NaI (Fm-3m, polycrystal, NaCl structure, derived from elastic constants and density, VRH average) | experimental | transverse speed of sound 1.518 km/s
Pd77.5Si16.5Cu6 (amorphous, metallic glass) | experimental | transverse speed of sound 1.797 km/s
RbMnF3 (Pm-3m, perovskite, Hill average of measured single-crystal constants, 300 K) | experimental | transverse speed of sound 2.811 km/s
Nb (slow transverse mode, cryogenic temperature, along [110]) | experimental | transverse speed of sound 1.8 km/s
SiO2 (quartz, fastest shear wave, along [100]) | experimental | transverse speed of sound 5.06 km/s
Fe1.89Mg0.87Ca0.24Al2Si3O12 (Ia-3d, polycrystal, garnet, Hill average from single-crystal data) | experimental | transverse speed of sound 4.71 km/s
H2O (ice, hexagonal, along c, 268 K) | experimental | transverse speed of sound 1.84 km/s
Mg0.8Fe0.2SiO3 (orthopyroxene) | experimental | transverse speed of sound 4.72 km/s